{"formula": "Ge (cubic)", "source": "measured", "heat capacity [J/(mol K)]": 23.4}
{"formula": "Na (273 K)", "source": "measured", "heat capacity [J/(mol K)]": 27.57}
{"formula": "Tl (mean over the range, 273 to 373 K)", "source": "measured", "heat capacity [J/(mol K)]": 26.5}
{"formula": "Fe (298 K)", "source": "measured", "heat capacity [J/(mol K)]": 24.65}
{"formula": "K (293 K)", "source": "measured", "heat capacity [J/(mol K)]": 29.1}
{"formula": "ZnP2 (298 K)", "source": "measured", "heat capacity [J/(mol K)]": 73.2}
{"formula": "C (diamond, 293 K)", "source": "measured", "heat capacity [J/(mol K)]": 6.31}
{"formula": "Cd (hcp)", "source": "measured", "heat capacity [J/(mol K)]": 25.93}
{"formula": "Al2Cl6 (298.15 K)", "source": "measured", "heat capacity [J/(mol K)]": 178}
{"formula": "K2Cr2O7 (273 K)", "source": "measured", "heat capacity [J/(mol K)]": 219}
{"formula": "Pu (monoclinic, 293 K)", "source": "measured", "heat capacity [J/(mol K)]": 33.9}
{"formula": "K2SO4 (α, 298.15 K)", "source": "measured", "heat capacity [J/(mol K)]": 129.9}
{"formula": "NaCl (298 K)", "source": "measured", "heat capacity [J/(mol K)]": 51}
{"formula": "Si3N4 (ceramic, 298 K)", "source": "measured", "heat capacity [J/(mol K)]": 100}
{"formula": "ZrO2 (monoclinic, 298 K)", "source": "measured", "heat capacity [J/(mol K)]": 56.04}
{"formula": "Gd3Sc2Ga3O12 (Nd-doped)", "source": "measured", "heat capacity [J/(mol K)]": 386.6}
{"formula": "Sn (moderate temperatures, up to 400 F)", "source": "measured", "heat capacity [J/(mol K)]": 25}
{"formula": "Al6Si2O13 (298 K)", "source": "measured", "heat capacity [J/(mol K)]": 325.31}
{"formula": "MgSe (Fm-3m, rock salt, 298 K)", "source": "measured", "heat capacity [J/(mol K)]": 47.98}
{"formula": "Al (99.75% Al, 293 K)", "source": "measured", "heat capacity [J/(mol K)]": 24.2}
{"formula": "KBrO4 (298.15 K)", "source": "measured", "heat capacity [J/(mol K)]": 120.2}
{"formula": "KHF2 (α, 298 K)", "source": "measured", "heat capacity [J/(mol K)]": 76.9}
{"formula": "ZnO (298 K)", "source": "measured", "heat capacity [J/(mol K)]": 40}
{"formula": "Si3N4 (ceramic)", "source": "measured", "heat capacity [J/(mol K)]": 110}